Experimental results

As measured, SrBPO5 (trigonal, experimental density) is found to have a density of 3.77 g/cm³.
PuF3 (tysonite type) was studied experimentally, and its density equals 9.32 g/cm³.
As measured, Si (diamond, 293 K) is found to have a density of 2.32 g/cm³.
As measured, MgSO4(H2O)6 (C2/c, hexahydrite, calculated from X-ray cell) is found to have a density of 1.745 g/cm³.
Mg6Fe2(OH)16(CO3)(H2O)4 (sjogrenite) was studied experimentally, and its density equals 2.11 g/cm³.
As measured, Ni3Al (ordered face centered cubic) is found to have a density of 7.5 g/cm³.
PbCO3 (cerussite, X-ray density) was studied experimentally, and its density equals 6.582 g/cm³.
As measured, CaTa4O11 (calciotantite) is found to have a density of 7.54 g/cm³.
Fe2SiO4 (Pnma, fayalite) was studied experimentally, and its density equals 4.4 g/cm³.
Zr6CoAl2 (P-62m, powder, β1-K2UF6 type, X-ray density) was studied experimentally, and its density equals 6.08 g/cm³.
Nb (relative density) was studied experimentally, and its density equals 8.57 g/cm³.
SiO2 (quartz) was studied experimentally, and its density equals 2.62 g/cm³.
As measured, Ca2Mg5Si8O22(OH)2 (C2/m, tremolite) is found to have a density of 2.99 g/cm³.
As measured, CaMnSiO4 (glaucochroite) is found to have a density of 3.41 g/cm³.
As measured, K3BAs2 (monoclinic, calculated from X-ray cell) is found to have a density of 2.468 g/cm³.
As measured, Al2O3 (R-3c, sapphire, given as relative density) is found to have a density of 4 g/cm³.
Sn (white tin) was studied experimentally, and its density equals 7.31 g/cm³.
As measured, FeAs2 (loellingite) is found to have a density of 7.477 g/cm³.
As measured, Al2O3 (specific gravity, approximate) is found to have a density of 3.95 g/cm³.
As measured, Pb (printed as specific gravity) is found to have a density of 11.3 g/cm³.
As measured, Bi0.8Tm0.2FeO3 (ceramic, rhombohedral perovskite, X-ray density, nominal composition) is found to have a density of 8.2 g/cm³.
RuPSe (P21/c, arsenopyrite type, 298 K) was studied experimentally, and its density equals 7.14 g/cm³.
Mo6Br12(H2O)2 (I4/m, tetragonal) was studied experimentally, and its density equals 4.995 g/cm³.
Li2MgGeSe4 (orthorhombic, calculated from X-ray cell, 153 K) was studied experimentally, and its density equals 3.686 g/cm³.
As measured, Bi4(GeO4)3 (cubic) is found to have a density of 7.13 g/cm³.
As measured, Fe2SiO4 (fayalite) is found to have a density of 4.39 g/cm³.
As measured, Cu2FeSnSe4 (tetragonal, calculated from X-ray cell) is found to have a density of 5.59 g/cm³.
SrAl(OH)F4(H2O) (tikhonenkovite, measured specific gravity) was studied experimentally, and its density equals 3.26 g/cm³.
ErSnTe2 (orthorhombic, calculated from lattice parameters) was studied experimentally, and its density equals 7.35 g/cm³.
As measured, SiC (theoretical density) is found to have a density of 3.21 g/cm³.
K1.6Rb0.4Hg3Ge2S8 (monoclinic, calculated from X-ray cell) was studied experimentally, and its density equals 4.658 g/cm³.
As measured, K2GaSb2 (orthorhombic, X-ray density) is found to have a density of 3.64 g/cm³.